Measured properties

Experiments find that Si (Fd-3m, diamond, enthalpy of formation of monatomic gas) has a cohesive energy of 454 kJ/mol.
Experiments find that Te (atomization enthalpy at 298 K, 298 K) has a cohesive energy of 197 kJ/mol.
Experiment gives Li (enthalpy of sublimation) a cohesive energy of 159.3 kJ/mol.
Experiment gives Cu (fcc, heat of sublimation) a cohesive energy of 337.4 kJ/mol.
Experiment gives Ba (enthalpy of atomization) a cohesive energy of 175 kJ/mol.
Experiment gives Ru (hcp, atomisation enthalpy at 298 K, 298 K) a cohesive energy of 602.5 kJ/mol.
Experiments find that In (distorted fcc, sublimation enthalpy) has a cohesive energy of 243 kJ/mol.
Experiment gives Ho a cohesive energy of 302 kJ/mol.